According to lab measurements, SnO2 (film, doped with 1.0 mole % Sb, spray hydrolysis at 650 C, Hall) has an electron mobility of 30 cm²/(V s). According to lab measurements, In0.507Ga0.493P (film, epitaxial on GaAs, slightly mismatched, Hall, 175 K) has an electron mobility of 7900 cm²/(V s). In the laboratory, Ga2O3 (C2/m, 1e+18 carriers per cm³, β, n-type, undoped, Verneuil-grown under reducing conditions, approximate, Hall, 298 K) shows an electron mobility of 80 cm²/(V s). In the laboratory, GaAs (film, 2.6e+14 carriers per cm³, n-type epitaxial layer, Hall, 300 K) shows an electron mobility of 6800 cm²/(V s).